Experiment gives Hf a melting point of 2220 °C. Experiment gives TaB2 a melting point of 3140 °C. Experiment gives Nd1.5Ba1.5Cu3O7 (incongruent (peritectic), DTA peak, in 1% O2 + Ar, oxygen content 7-delta) a melting point of 1040 °C. Experiments find that Zr5Si3 (incongruent) has a melting point of 2210 °C. Experiment gives InAs2Te4 (hexagonal, incongruent) a melting point of 370 °C. Experiments find that Al2(MoO4)3 has a melting point of 950 °C. Experiment gives Ca2CeF7 a melting point of 1360 °C. Experiment gives Cs (bcc) a melting point of 29 °C. Experiment gives Tl2WO4 a melting point of 609 °C. Experiments find that P4S7 has a melting point of 303 °C. Experiment gives LaB6 (simple cubic, CsCl-type) a melting point of 2720 °C. Experiment gives Li2MoO4 (trigonal) a melting point of 705 °C. Experiment gives USb2 (incongruent, peritectic decomposition) a melting point of 1360 °C. Experiments find that Pt0.929Pd0.071 (composition converted from 96/4 mass percent) has a melting point of 1750 °C. Experiment gives W2C a melting point of 2760 °C. Experiment gives CdS a melting point of 1480 °C.